Laboratory data

In the laboratory, CsCl (Pm-3m, CsCl structure) shows a band gap of 8.3 eV. According to lab measurements, La2O3 has a band gap of 5.8 eV. In the laboratory, As2S3 shows a band gap of 2.6 eV. In the laboratory, CdTe (0 K) shows a band gap of 1.61 eV. According to lab measurements, SiC (R3m, 21R, indirect, exciton energy gap, optical absorption, 77 K) has a band gap of 2.85 eV. According to lab measurements, KBr (from Wannier series limit, n=1 and 2 lines, optical exciton series) has a band gap of 7.4 eV. In the laboratory, AlSb (bulk, 77 K) shows a band gap of 1.69 eV. In the laboratory, In0.35Ga0.65N (film, n-type, corrected for Fermi energy using interpolated electron mass, resonant Raman scattering, 298 K) shows a band gap of 1.9 eV. According to lab measurements, ZnO (near room temperature) has a band gap of 3.2 eV. According to lab measurements, PbTe (from intrinsic-range Hall data, p-type crystals, Hall coefficient vs temperature) has a band gap of 0.3 eV. According to lab measurements, ZnS (direct (Γ), extrapolated to 0 K, 0 K) has a band gap of 3.91 eV. According to lab measurements, K2La2Ti3O10 has a band gap of 3.4 eV. In the laboratory, RbTaGeS5 (triclinic) shows a band gap of 1.92 eV. According to lab measurements, CdTe (direct, 298 K) has a band gap of 1.54 eV. According to lab measurements, AgInSe2 (I-42d, chalcopyrite) has a band gap of 1.25 eV. According to lab measurements, NiO has a band gap of 3.47 eV.